Reported measurements

| formula | monoclinic angle β [°], measured |
|---|---|
| Y2SiO5 (Ce-doped, 298 K) | 122 |
| Dy(OH)WO4 (monoclinic, approximate, common to Dy and Ho compounds) | 115 |